Experimental results

When Al2O3 (amorphous, film, 70 nm film on Si, 10 nm depth) is measured, the nanoindentation hardness is 11.2 GPa.
Researchers measured Bi2Te3 (R-3m, film, rhombohedral, c-axis textured, deposited at 225 °C, 24 nm crystallites) and found that its nanoindentation hardness is 5.2 GPa.